HgTlS₂ is known to have a forbidden gap of around 1.28 eV.

Another example is Tl₂GeTe₅, with a forbidden gap of 0.17 eV.

Thallium selenide iodide (Tl₆SeI₄) is a semiconductor whose forbidden gap is around 1.86 eV.

Bi₆Tl₃ is metallic, so its forbidden gap is 0 eV.